Experimental results

| composition | static permittivity, measured |
|---|---|
| GdBa2HfO5.5 (Fm-3m, at 1 MHz) | 20 |